Experimental results

| compound | linear thermal expansion coefficient [10⁻⁶/K], measured |
|---|---|
| Al2O3 (sapphire, lower of two directional values) | 7.7 |
| Y (P63/mmc, hcp, 673 K) | 10.8 |
| Mg2SiO4 (ceramic, forsterite) | 9.8 |
| U0.8Pu0.2N (1000 K) | 8.2 |